- BeAl2O4 (chrysoberyl, approximate reading, cat's-eye gem): refractive index (measured) 1.75
- Mg2PO4F (at 589 nm, least principal value): refractive index (measured) 1.5678
- (NH4)2Cd(SO4)2(H2O)6 (at 589 nm, middle principal value): refractive index (measured) 1.4887
- CeAl3(PO4)2(OH)6 (R-3m, at 589 nm, florencite, in the basal plane): refractive index (measured) 1.68
- YVO4 (at 488 nm, in the basal plane): refractive index (measured) 2.0354
- CdS (hexagonal 6mm, in the basal plane): refractive index (measured) 2.46
- CdS (P63mc, at 3390 nm, wurtzite, in the basal plane): refractive index (measured) 2.276
- InSb (at 4000 nm): refractive index (measured) 4.015